Laboratory data

[experimental] Bi2O3 (bismite, monoclinic): unit cell = a = 7.48 Å, b = 8.14 Å, c = 5.83 Å
[experimental] CsNiF3: unit cell = a = 6.21 Å
[experimental] Tb(OH)2Cl (1s monoclinic): unit cell = a = 6.18 Å
[experimental] BaPb3 (hR9): unit cell = a = 7.287 Å, c = 25.77 Å
[experimental] ThC0.76 (ordered, basic B1 subcell of ordered phase, at transition, 1020 K): unit cell = a = 5.345 Å
[experimental] UO3 (α): unit cell = a = 3.961 Å, b = 6.86 Å, c = 4.166 Å
[experimental] Cs2Nb6TiO18 (P-3m1, powder): unit cell = a = 7.533 Å, c = 8.189 Å
[experimental] CePO4 (monazite): unit cell = a = 6.77 Å, b = 7.04 Å, c = 6.46 Å